composition & method & melting point [°C] \\
\hline
TlMnCl3 & experiment & 497 \\
Ag2SO4 & experiment & 676 \\
Np (γ) & experiment & 639 \\
CuCl2 & experiment & 593 \\
SrCl2 (cubic) & experiment & 875 \\
K3Sb (congruent) & experiment & 812 \\
K2S4 & experiment & 145 \\
MnSi (congruent) & experiment & 1276 \\
Dy2O3 (Mn2O3 type) & experiment & 2340 \\
S (monoclinic, ideal value) & experiment & 119.3 \\
NdP & experiment & 2220 \\
V2O5 & experiment & 672 \\
PCl3Br4 & experiment & 36.7 \\
KFe(SO4)2(H2O)12 & experiment & 33 \\
InSb (approximate value) & experiment & 525 \\
NiO (NaCl type) & experiment & 1990 \\
Co(NO3)2(H2O)3 (congruent melting of the hydrate) & experiment & 91 \\
WTe2 & experiment & 1020 \\
TeF6 (under own vapour pressure, sublimes below melting point at 1 atm) & experiment & -37.8 \\
TiBr4 & experiment & 38.5 \\
Fe (polycrystal, commercially pure ingot iron, about 99.9%) & experiment & 1539 \\
Y3Sc2Ga3O12 (Ia-3d, garnet) & experiment & 1877 \\
CsCl (α) & experiment & 636 \\
Lu3Al5O12 (Ia-3d, garnet, Ce-doped) & experiment & 2050 \\
K10Zn4Ge4S17 (congruent) & experiment & 656 \\
MoAl6 (incongruent) & experiment & 720 \\
Cu (whisker) & experiment & 1080 \\
SmCl3(H2O)6 & experiment & 142 \\
LaAlO3 (rhombohedral perovskite) & experiment & 2100 \\
Ti (β, bcc) & experiment & 1660 \\
CaSO4 & experiment & 1460 \\
Nb2C (approximate) & experiment & 3087 \\